Ce2S3 (I-43d, Th3P4 type) | experimental | density 5.186 g/cm³
GdScO3 (perovskite, from unit-cell volume) | experimental | density 6.638 g/cm³
K7Al7Si7O28(H2O)4 (zeolite J, fully hydrated zeolite) | experimental | density 2.22 g/cm³
As (α, trigonal) | experimental | density 5.73 g/cm³
CaMg(B3O3(OH)5)2(H2O)6 (C2/c, inderborite, X-ray density) | experimental | density 1.919 g/cm³
MgAl2O4 (Fd-3m, spinel, iron-free members) | experimental | density 3.5 g/cm³
Ba (bcc, 293 K) | experimental | density 3.6 g/cm³
LuSi2 | experimental | density 7.8 g/cm³
Cu0.903Zn0.097 (Fm-3m, α (fcc)) | experimental | density 8.8 g/cm³
H2O (ice IX, metastable at atmospheric pressure, 110 K) | experimental | density 1.16 g/cm³
ThO2 | experimental | density 9.821 g/cm³
K2B4O7(H2O)4 (orthorhombic, given as specific gravity) | experimental | density 1.92 g/cm³
Na6Si2Te6 (monoclinic, X-ray density) | experimental | density 3.686 g/cm³
Ba2Zn2Fe12O22 (Y-type hexagonal ferrite) | experimental | density 5.46 g/cm³
Pt0.928Os0.072 | experimental | density 21.7 g/cm³
SrF2 (300 K) | experimental | density 4.277 g/cm³
HFeO2 (Pnma, goethite, calculated from X-ray cell) | experimental | density 4.17 g/cm³
Sm2O3 (cubic) | experimental | density 7.255 g/cm³
Ba(PH2O2)2(H2O) (monoclinic, 290 K) | experimental | density 2.9 g/cm³
NiTe2 (P-3m1, melonite) | experimental | density 7.72 g/cm³
Ag (Fm-3m, fcc) | experimental | density 10.49 g/cm³
SiO2 (P42/mnm, rutile, 300 K) | experimental | density 4.2915 g/cm³
Ca(UO2)(CO3)2(H2O)5 (zellerite, from X-ray cell) | experimental | density 3.24 g/cm³
Pt (fcc, 298 K) | experimental | density 21.44 g/cm³